Reported measurements

SiC (298 K) was studied experimentally, and its Young's modulus equals 386 GPa.